Reported measurements

Task: give the experimental result for LiAlSi2O6 (at 589 nm, spodumene, single value for birefringent crystal).
Answer: refractive index 1.68

Task: give the experimental result for CaPt(CN)4(H2O)5 (at 589 nm, greatest principal value, 298 K).
Answer: refractive index 1.767

Q: What refractive index has been measured for ZnAl2O4 (at 589 nm, gahnite)?
A: 1.82.

Q: What refractive index has been measured for Ca7(PO4)2(SiO4)2 (at 589 nm, nagelschmidtite, middle principal value)?
A: 1.642.

Task: give the experimental result for Ag2S2O6(H2O)2 (at 589 nm, greatest principal value).
Answer: refractive index 1.665

Task: give the experimental result for As2S3 (at 671 nm, orpiment, Li line, least principal value).
Answer: refractive index 2.4

Q: What refractive index has been measured for Na12Ca12Mg11Al59Si133O384(H2O)235 (at 589 nm, faujasite)?
A: 1.48.

Q: What refractive index has been measured for GaP (at 61730 nm)?
A: 3.4134.